Values from experiment

Measurements on Na2Mg3Fe2Si8O22(OH)2 (magnesioriebeckite) yield a unit cell of a = 9.73 Å, b = 17.95 Å, c = 5.3 Å.
By experiment, one obtains for Bi2Sr2CaCu2O8 (2212, orthorhombic Amaa) a unit cell of a = 5.4 Å, b = 5.4 Å, c = 30.9 Å.
Measurements on K2(UO2)2V2O8 (anhydrous carnotite, synthetic) yield a unit cell of c = 6.59 Å.
By experiment, one obtains for Cu2CoGeSe4 (zincblende-like, orthorhombic, 300 K) a unit cell of a = 5.601 Å, b = 5.561 Å, c = 5.5 Å.
Measurements on CaSO4 (anhydrite, natural mineral, Amma setting, 295 K) yield a unit cell of a = 7.003 Å, b = 6.996 Å, c = 6.242 Å.
Measurements on BaCa0.5W0.5O3 (perovskite, doubled cell) yield a unit cell of a = 8.39 Å.
Measurements on Rb0.64Mn(Fe(CN)6)0.88(H2O)1.7 (powder, low-temperature orthorhombic, low-temperature phase, below about 165 K) yield a unit cell of a = 10.261 Å, b = 10.044 Å, c = 10.567 Å.
Measurements on La (P63/mmc, dhcp, 298 K) yield a unit cell of a = 3.769 Å, c = 12.159 Å.
Measurements on AgCd (P63/mmc, β1, A3, phase between 186 and 475 °C) yield a unit cell of a = 2.98 Å, c = 4.81 Å.
By experiment, one obtains for Mn0.33NbS2 (P6322) a unit cell of a = 5.782 Å, c = 12.598 Å.
Measurements on Mn27Si47 (Mn27Si47 type) yield a unit cell of a = 5.53 Å, c = 117.94 Å.
Measurements on Tl2Ba2CuO6 (Tl-2201) yield a unit cell of a = 3.87 Å.
By experiment, one obtains for BiSCl (298 K) a unit cell of a = 7.7 Å, c = 4 Å.
By experiment, one obtains for NdP5O14 a unit cell of a = 8.767 Å, b = 8.995 Å, c = 13.033 Å.
Measurements on Na3Ca(Al3Si3O12)(SO4) (P-43n, haüyne) yield a unit cell of a = 9.116 Å.
By experiment, one obtains for YBaCo2O5.57 (polycrystal, layered perovskite, tetragonal, Pechini, citric acid) a unit cell of a = 3.844 Å, c = 7.44 Å.
Measurements on K3P (P63/mmc, Na3As type) yield a unit cell of a = 5.691 Å, c = 10.05 Å.
Measurements on Fe (Fm-3m, γ (fcc), high-temperature phase) yield a unit cell of a = 3.6 Å.
Measurements on CeAu0.5Ga3.5 (I4/mmm, Al4Ba type) yield a unit cell of a = 4.361 Å, c = 10.459 Å.
Measurements on Al70Pd20Mn10 (2/1 cubic approximant, nominal sample composition, annealed at 800 C) yield a unit cell of a = 20.3 Å.
By experiment, one obtains for RbTiOAsO4 (298 K) a unit cell of a = 13.264 Å, b = 6.682 Å, c = 10.77 Å.
By experiment, one obtains for K2LiAlF6 (R-3m, powder, low-temperature trigonal) a unit cell of a = 5.574 Å, c = 13.648 Å.
Measurements on Cu5(SiO3)4(OH)2 (shattuckite) yield a unit cell of a = 9.885 Å, b = 19.832 Å, c = 5.383 Å.
By experiment, one obtains for Na2Co2TeO6 (pink sample) a unit cell of a = 5.273 Å, c = 11.23 Å.